- Al6Si2O13 (ceramic, mullite): microindentation hardness (experimental) 8.7 GPa